Values from experiment

Measurements on Be3Al2Si6O18 (at 589 nm, beryl (emerald), synthetic crystal, least principal value) yield a refractive index of 1.559.
Measurements on ZnTe (at 10600 nm) yield a refractive index of 2.63.
Measurements on CaSO4 (at 589 nm, anhydrite) yield a refractive index of 1.569.
By experiment, one obtains for HgS (at 3390 nm, along c) a refractive index of 2.9.